## ZrBe13 (polycrystal, 300 to 1755 K)
Experimental results
linear thermal expansion coefficient: 17.6 10⁻⁶/K

## BaZr0.85Y0.15O3 (perovskite, oxygen-deficient (O3-delta), dry Ar, 303 to 1273 K)
Experimental results
linear thermal expansion coefficient: 9.25 10⁻⁶/K

## Si2N2O (ceramic, hot pressed with 5 wt% MgO, 99% dense)
Experimental results
linear thermal expansion coefficient: 3 10⁻⁶/K

## BaAl2Si2O8 (C2/c, celsian, monoclinic, approximate)
Experimental results
linear thermal expansion coefficient: 4 10⁻⁶/K

## Ni3Al (polycrystal, approximate value, well-annealed, 1000 K)
Experimental results
linear thermal expansion coefficient: 17 10⁻⁶/K

## Al2O3 (ceramic, 99.9% pure sintered body)
Experimental results
linear thermal expansion coefficient: 8 10⁻⁶/K

## La0.65Ce0.1Sr0.25Cr0.5Mn0.5O3 (in air, oxygen content 3-δ, 300 to 1790 K)
Experimental results
linear thermal expansion coefficient: 11.5 10⁻⁶/K

## Rh (mean linear, 273 to 373 K)
Experimental results
linear thermal expansion coefficient: 8.5 10⁻⁶/K

## USi3 (293 to 1173 K)
Experimental results
linear thermal expansion coefficient: 12 10⁻⁶/K

## RbAlSi2O6 (mean linear coefficient, 1073 to 1473 K)
Experimental results
linear thermal expansion coefficient: -6 10⁻⁶/K

## Ho (along c, 298 K)
Experimental results
linear thermal expansion coefficient: 19.5 10⁻⁶/K

## YbBa2Cu3O7 (oxygen-deficient, O7-delta, 303 to 773 K)
Experimental results
linear thermal expansion coefficient: 12.7 10⁻⁶/K

## BN (polycrystal, pressed, parallel to pressing direction)
Experimental results
linear thermal expansion coefficient: -0.46 10⁻⁶/K

## Al (polycrystal, cast)
Experimental results
linear thermal expansion coefficient: 23.1 10⁻⁶/K

## Cu (mean over range, 273 to 473 K)
Experimental results
linear thermal expansion coefficient: 16.9 10⁻⁶/K

## Sn (white, along a, 293 K)
Experimental results
linear thermal expansion coefficient: 16.5 10⁻⁶/K

## LiCl (Fm-3m, rocksalt, 293 K)
Experimental results
linear thermal expansion coefficient: 44 10⁻⁶/K

## WSi2 (273 to 1273 K)
Experimental results
linear thermal expansion coefficient: 8.21 10⁻⁶/K

## La2Ce2O7 (Fm-3m, ceramic, defect fluorite, 573 to 1473 K)
Experimental results
linear thermal expansion coefficient: 12.6 10⁻⁶/K

## Si (silicon die)
Experimental results
linear thermal expansion coefficient: 2.6 10⁻⁶/K

## PbS (Fm-3m, galena, 373 K)
Experimental results
linear thermal expansion coefficient: 19.5 10⁻⁶/K

## Ni (polycrystal, >99% pure, annealed, 298 K)
Experimental results
linear thermal expansion coefficient: 13.3 10⁻⁶/K

## Si3N4 (ceramic, commercial ceramic FCT FSN 10)
Experimental results
linear thermal expansion coefficient: 3.2 10⁻⁶/K

## Cd (in the basal plane, 293 to 373 K)
Experimental results
linear thermal expansion coefficient: 21.5 10⁻⁶/K

## (La0.8Sr0.2)1.1FeO3 (ceramic, perovskite, oxygen-deficient (3-delta), 298 to 1273 K)
Experimental results
linear thermal expansion coefficient: 9.91 10⁻⁶/K

## Al2O3 (ceramic, commercial substrate, 298 to 773 K)
Experimental results
linear thermal expansion coefficient: 7.3 10⁻⁶/K

## Ni0.943V0.057 (provisional value, well-annealed, 293 K)
Experimental results
linear thermal expansion coefficient: 11.5 10⁻⁶/K

## BN (ceramic, hot-pressed, density 2.12 g/cm3, may contain B2O3 flux, along perpendicular to pressing direction, 298 to 973 K)
Experimental results
linear thermal expansion coefficient: 0.89 10⁻⁶/K

## Cr2(MoO4)3 (orthorhombic Sc2(WO4)3 type, along c, 673 to 973 K)
Experimental results
linear thermal expansion coefficient: -1.54 10⁻⁶/K

## Cd (polycrystal, directional average of measured single-crystal data, 100 K)
Experimental results
linear thermal expansion coefficient: 26.9 10⁻⁶/K

## TiB2 (ceramic, hot pressed, 298 K)
Experimental results
linear thermal expansion coefficient: 4.6 10⁻⁶/K

## NaI (Tl-doped)
Experimental results
linear thermal expansion coefficient: 47.5 10⁻⁶/K